The bandgap of hafnium digermanide is 0 eV, as it is metallic.

Hafnium disulfide (HfS2) ($E_g$ = 1.96 eV) is a semiconductor.